Reported measurements

formula & method & cohesive energy [eV per atom] \\
\hline
Zr (0 K) & experiment & 6.316 \\
Ir (sublimation enthalpy to monatomic gas, 298 K) & experiment & 7.11 \\
C (Fd-3m, diamond, 0 K) & experiment & 7.43 \\
PbF4 & experiment & 3.02 \\
Si (printed per chemical bond, four bonds per atom pair) & experiment & 4.64 \\
Li (heat of sublimation at 298 K, 298 K) & experiment & 1.68 \\
CdO (Fm-3m, rocksalt) & experiment & 3.2 \\
W (sublimation energy) & experiment & 8.7 \\
Cd (0 K) & experiment & 1.16 \\
V (heat of sublimation to atoms) & experiment & 5.3 \\
Tl (sublimation energy) & experiment & 1.87 \\
SrO & experiment & 5.205 \\
Co & experiment & 4.387 \\
Hg (solid) & experiment & 0.7 \\
Ag (heat of sublimation to atoms) & experiment & 2.9 \\
Os (hexagonal) & experiment & 8.17 \\
Sn (standard sublimation enthalpy) & experiment & 3.13 \\
Zr & experiment & 6.3 \\
Cd (P63/mmc, hcp, 298 K) & experiment & 1.1 \\
NiBr2 & experiment & 2.96 \\
Ag & experiment & 2.95 \\
Cr23C6 (cubic, atomization energy from thermochemical data at 298 K, 298 K) & experiment & 5.02 \\
P (heat of sublimation at 298 K, 298 K) & experiment & 3.27 \\
ZrC (Fm-3m, NaCl type) & experiment & 7.93 \\
K (sublimation energy at 0 K, 0 K) & experiment & 0.948 \\
CrF2 & experiment & 4.75 \\
ZnS (F-43m, zincblende) & experiment & 3.16 \\
F2 (solid, at the melting point, 53.48 K) & experiment & 0.87 \\
Fe2O3 (rhombohedral, atomization enthalpy at 298 K, 298 K) & experiment & 4.97 \\
MgO (cubic, atomization enthalpy at 298 K, 298 K) & experiment & 5.17 \\
Nb (heat of sublimation to atoms) & experiment & 7.5 \\
Ho & experiment & 3 \\